Experimental results

Task: give the experimental result for CrO2 (77 K).
Answer: saturation magnetisation 0.804 T

Task: give the experimental result for Gd2.34Tb0.66Fe5O12 (Ia-3d, garnet).
Answer: saturation magnetisation 0.0137 T

Q: What saturation magnetisation has been measured for EuO (0 K)?
A: 2.425 T.

Q: What saturation magnetisation has been measured for Fe0.738Si0.172Al0.090?
A: 0.89 T.

Q: What saturation magnetisation has been measured for Fe (0 K)?
A: 2.19 T.

Q: What saturation magnetisation has been measured for BaFe7Cr5O19 (polycrystal, M-type hexaferrite)?
A: 0.09 T.

Task: give the experimental result for GdFe5 (P6/mmm, CaCu5 type, 298 K).
Answer: saturation magnetisation 0.45 T

Q: What saturation magnetisation has been measured for HfCo7 (orthorhombic)?
A: 1.08 T.

Task: give the experimental result for Fe (Im-3m, bcc, extrapolated to 0 K, 0 K).
Answer: saturation magnetisation 2.2 T

Task: give the experimental result for Fe (Im-3m, bcc).
Answer: saturation magnetisation 2.14 T

Q: What saturation magnetisation has been measured for Ba3Cu2Fe24O41 (Z-type hexaferrite, 298 K)?
A: 0.314 T.

Task: give the experimental result for MnSb (hexagonal).
Answer: saturation magnetisation 0.892 T

Task: give the experimental result for Li0.5Fe2.5O4 (spinel, approximate, 298 K).
Answer: saturation magnetisation 0.35 T

Q: What saturation magnetisation has been measured for Ni0.779Fe0.149Cu0.047Mo0.025 (4Mo-5Cu-77Ni-Fe wt%)?
A: 0.8 T.

Q: What saturation magnetisation has been measured for Er3Fe5O12 (Ia-3d, garnet, 293 K)?
A: 0.0779 T.

Task: give the experimental result for CoPt (Fm-3m, fcc, quenched, disordered, 298 K).
Answer: saturation magnetisation 0.72 T

Task: give the experimental result for Gd0.95Tb0.73Er1.3Al0.5Fe4.5O12 (Ia-3d, garnet).
Answer: saturation magnetisation 0.0181 T

Task: give the experimental result for MnFe2O4 (0 K).
Answer: saturation magnetisation 0.704 T

Q: What saturation magnetisation has been measured for Fe78B13Si9 (amorphous, saturation induction)?
A: 1.56 T.

Q: What saturation magnetisation has been measured for YCo5 (hexagonal)?
A: 1.06 T.

Task: give the experimental result for MgFe2O4 (Fd-3m, spinel, partly inverse, about 10% Mg tetrahedral, 0 K).
Answer: saturation magnetisation 0.18 T

Task: give the experimental result for (MnO)1.30(Fe2O3)1 (ceramic, sintered sphere, extrapolated to infinite field, 77 K).
Answer: saturation magnetisation 0.628 T

Q: What saturation magnetisation has been measured for Fe (α)?
A: 2.161 T.

Q: What saturation magnetisation has been measured for Fe23B6?
A: 1.696 T.

Task: give the experimental result for Co (hcp, 0 K).
Answer: saturation magnetisation 1.82 T

Q: What saturation magnetisation has been measured for CuFe2O4?
A: 0.185 T.

Task: give the experimental result for SmFeO3 (orthoferrite (perovskite), weak net moment of canted antiferromagnet, 298 K).
Answer: saturation magnetisation 0.00842 T

Task: give the experimental result for Co0.8Cr0.2 (P63/mmc, film, hcp, 220 nm film on glass, 298 K).
Answer: saturation magnetisation 0.214 T

Q: What saturation magnetisation has been measured for MnAl?
A: 0.622 T.

Q: What saturation magnetisation has been measured for Ni0.2Mg0.8Fe2O4 (Fd-3m, ceramic, spinel, quenched from 1570 K, extrapolated to 0 K, 0 K)?
A: 0.3468 T.

Task: give the experimental result for Co40Fe60 (film, electrodeposited with 3 g/L reducer additive, unannealed, under 0.8% boron).
Answer: saturation magnetisation 2.45 T

Task: give the experimental result for Co (0 K).
Answer: saturation magnetisation 1.817 T